Reported measurements

composition, source, linear thermal expansion coefficient [10⁻⁶/K]
"Ti3AlC2 (P63/mmc, hexagonal, 293 to 1473 K)", measured, 9
"Zr2Si (approximate, read from graph, 473 to 1273 K)", measured, 7
"NaI (Fm-3m, NaCl type)", measured, 48
"Cu (Fm-3m, A1, 273 to 374 K)", measured, 16
Al2O3 (573 K), measured, 8.3
"Co (P63/mmc, hcp, 298 K)", measured, 13
Co (298 K), measured, 14
"Al2SiO5 (kyanite, natural sample, along b, 298 to 1073 K)", measured, 6.5
Ce, measured, 6.1
"Cu (commercially pure copper, 293 to 573 K)", measured, 18
"Al (fcc, 293 K)", measured, 24
CaF2 (80 K), measured, 5.1